Q: What Curie temperature has been measured for Ba4Co2Fe36O60 (R-3m, U-type hexaferrite)?
A: 434 °C.